formula	isomer shift (experimental) [mm/s]
Ag2FeSnS4 (relative to BaSnO3 source, for Sn)	1.3